| formula | core-level binding energy [eV], measured |
|---|---|
| NiO (O 1s, for O) | 529.1 |
| Al2O3 (amorphous, film, 1s, for O) | 531.3 |
| Cu2ZnSnS4 (film, 3d5/2; electrodeposited and sulfurised, for Sn) | 486.8 |
| AlAs (2p1/2, for Al) | 75 |
| Co30Cr20Ni20Mo20Ti10 (film, 2p1/2, C 1s set to 284.6 eV, for Cr) | 583.58 |
| In2O3 (film, In 3d3/2, Cr-doped film, for In) | 451.6 |
| FeOOH (Fe 2p3/2, for Fe) | 711.3 |
| YbInCu4 (3d3/2, Yb2+ (4f14) component, approximate, 27-140 K, for Yb) | 1567 |
| SiO2 (Si 2p, for Si) | 103.6 |
| La(OH)3 (powder, O 1s, fitted component, surface species on La2O3 powder, for O) | 531.3 |
| TiO2 ((110) face, O 1s, for O) | 530 |
| HgF2 (Hg 5d, first signal, ionization energy corrected for charging, for Hg) | 14.3 |
| Zr (3d3/2, for Zr) | 181.1 |
| Os (4p3/2, for Os) | 470.7 |
| SnO2 (3p1/2, for Sn) | 758 |
| CdPdF4 (1s, for F) | 685.5 |
| MnPS3 (2p1/2, C 1s at 285.0 eV, for Mn) | 653.8 |
| Os (4f7/2, bulk metal, for Os) | 50.6 |
| U3O7 (O 1s, average of database entries, for O) | 529.9 |
| FeS2 (Pa-3, pyrite, 2p3/2, disulfide component of bio-oxidized surface, C 1s at 284.6 eV, for S) | 162.4 |
| Si (2s, relative to valence band top, for Si) | 151 |
| (Al0.65Ga0.35)2O3 (film, Ga 2p3/2, for Ga) | 1118 |
| Mg (Mg 2p, for Mg) | 49.7 |
| FeS2 (Pa-3, powder, pyrite, higher-energy S component, line not stated; surface oxidised at pH 11, for S) | 163.3 |
| (NH4)2SO4 (1s, for N) | 401.3 |
| LiAlSi2O6 (spodumene, 2p, for Al) | 74.32 |
| V2O5 (2p3/2, for V) | 517.2 |
| FeSO4 (O 1s, species identified in polymer transfer film, for O) | 532.4 |
| SiO2 (amorphous, 2p, cleaned unmodified silica slide, for Si) | 103.6 |
| Cu2ZnSnS4 (3d5/2, for Sn) | 486.9 |
| KI (3p1/2, for I) | 931.6 |
| SiN0.87 (amorphous, film, Si 2p peak maximum, hydrogenated film, referenced to Ar 2p3/2 set at 242 eV, for Si) | 101.3 |